Q: What hole mass has been measured for AlSb (band curvature mass, heavy holes, 298 K)?
A: 0.4 m_e.

Task: give the experimental result for GaP (F-43m, zincblende, light holes).
Answer: hole mass 0.17 m_e

Q: What hole mass has been measured for GaN (P63mc, wurtzite, single value)?
A: 0.8 m_e.

Task: give the experimental result for Si (zone centre, derived from measured valence band parameters, light holes).
Answer: hole mass 0.16 m_e

Task: give the experimental result for CdS (hexagonal, A valence band, in the basal plane, 1.6 K).
Answer: hole mass 0.7 m_e

Q: What hole mass has been measured for SnTe (Fm-3m, cubic, first valence band)?
A: 0.13 m_e.

Q: What hole mass has been measured for CuGaSe2?
A: 1.2 m_e.

Task: give the experimental result for InAs (zincblende, heavy holes).
Answer: hole mass 0.35 m_e